compound, source, superconducting temperature [K]
Bi2Sr2CaCu2O8 (orthorhombic), measured, 89
Al (bulk value), measured, 1.1